Values from experiment

composition	bulk modulus (measured) [GPa]
YCrO3 (Pnma, GdFeO3-type perovskite, isothermal, from high-pressure compression)	208
C2N2(CH2) (Cmc21, orthorhombic, second-order Birch-Murnaghan fit up to 30 GPa)	258
KF (Fm-3m, rock salt, adiabatic, from single-crystal constants, 295 K)	31.6
Fe3O4 (magnetite)	181.85
(ZrO2)0.88(Y2O3)0.12 (Fm-3m, fluorite, adiabatic, Hill average from single-crystal constants, 298 K)	200.3
KCl (295 K)	17.35
Mg1.7Fe0.22SiH0.16O4 (Fd-3m, ringwoodite, adiabatic, hydrous, 300 K)	177
SiO2 (amorphous, vitreous silica)	36.5
H2O (ice)	8.3
Si (diamond)	98
KCl (Fm-3m, NaCl structure, adiabatic)	17.9
(Na0.07K0.90Ba0.01)(Al1.84Ti0.04Fe0.07Mg0.04)(Si3.02Al0.98)O10(OH)2 (muscovite)	49
Ir (fcc)	355
Mg2SiO4 (Fd-3m, ringwoodite (spinel), anhydrous, from compression, K' fixed at 4.8)	184
Th	61
Pu0.967Ga0.033 (Fm-3m, δ (fcc), δ-Pu stabilised with 1 wt% Ga, 300 K)	29.91